Measured properties

BaF2 (Fm-3m, fluorite) by measurement -> elastic constant C12 40.3 GPa